[experimental] Cu (RRR=50, 80 K): thermal conductivity = 500.3 W/(m K)
[experimental] Al2O3: thermal conductivity = 35 W/(m K)
[experimental] Mo (293 K): thermal conductivity = 140.21 W/(m K)
[experimental] SiO2 (amorphous, fused silica, 1273 K): thermal conductivity = 2.1 W/(m K)
[experimental] SiO2 (amorphous, silica glass): thermal conductivity = 1.3 W/(m K)
[experimental] Si3N4 (ceramic, HIPed 1750 °C, Al2O3 + Y2O3 additives, 298 K): thermal conductivity = 27 W/(m K)
[experimental] Zn (P63/mmc, hcp, 473 K): thermal conductivity = 105.4 W/(m K)
[experimental] Si3N4 (ceramic, sintered, typical grade, 298 K): thermal conductivity = 33 W/(m K)
[experimental] Al2O3 (sapphire, 298 K): thermal conductivity = 41 W/(m K)
[experimental] BeO (P63mc, bromellite, 500 K): thermal conductivity = 200 W/(m K)
[experimental] TiS2 (along c): thermal conductivity = 4.2 W/(m K)
[experimental] Ta (373 K): thermal conductivity = 64 W/(m K)
[experimental] TiO2 (ceramic, corrected to zero porosity, 1473 K): thermal conductivity = 3.307 W/(m K)
[experimental] Hf (polycrystal, 1800 K): thermal conductivity = 22 W/(m K)
[experimental] Ta (2000 K): thermal conductivity = 64.1 W/(m K)
[experimental] ThO2 (ceramic, hot pressed, bulk density 9.58 g/cm3, 311 K): thermal conductivity = 13.8 W/(m K)